[measured] SrTiO3 (cubic perovskite): elastic constant C44 = 122 GPa
[measured] Cu (cubic, 298 K): elastic constant C44 = 75.4 GPa
[measured] PbS (Fm-3m, galena, 298 K): elastic constant C44 = 27.2 GPa
[measured] KCl (adiabatic, 300 K): elastic constant C44 = 6.3 GPa